Reported measurements

In the laboratory, CaSO4(H2O)2 (gypsum, along principal axis 3, 313 K) shows a linear thermal expansion coefficient of 29 10⁻⁶/K.
According to lab measurements, Ti has a linear thermal expansion coefficient of 9.4 10⁻⁶/K.
In the laboratory, AlN (along c, 300 K) shows a linear thermal expansion coefficient of 2.2 10⁻⁶/K.
According to lab measurements, WSi2 (tetragonal) has a linear thermal expansion coefficient of 8.2 10⁻⁶/K.
In the laboratory, TiO2 (I41/amd, anatase, along c, 298 K) shows a linear thermal expansion coefficient of 7.6 10⁻⁶/K.
In the laboratory, Pt0.678Rh0.322 (20 wt% Rh, 273 to 1673 K) shows a linear thermal expansion coefficient of 11 10⁻⁶/K.
In the laboratory, H2O (ice, 173 K) shows a linear thermal expansion coefficient of 31 10⁻⁶/K.
In the laboratory, TaAl3 shows a linear thermal expansion coefficient of 12 10⁻⁶/K.
In the laboratory, Zn2GeO4 (average above room temperature) shows a linear thermal expansion coefficient of 3.9 10⁻⁶/K.
According to lab measurements, KBr (Fm-3m, NaCl type) has a linear thermal expansion coefficient of 40 10⁻⁶/K.
In the laboratory, Si3N4 (α, mean over 25-1000, printed as K but probably C) shows a linear thermal expansion coefficient of 2.9 10⁻⁶/K.
According to lab measurements, ZnS (273 K) has a linear thermal expansion coefficient of 6.3 10⁻⁶/K.
In the laboratory, Pu (polycrystal, α, high-purity sample, on heating, 353 to 393 K) shows a linear thermal expansion coefficient of 67 10⁻⁶/K.
In the laboratory, Bi2Sr2CaCu2O8 (along a, 293 K) shows a linear thermal expansion coefficient of 8.5 10⁻⁶/K.
According to lab measurements, V (1073 K) has a linear thermal expansion coefficient of 11 10⁻⁶/K.
In the laboratory, B4C (reinforcement particles) shows a linear thermal expansion coefficient of 3.5 10⁻⁶/K.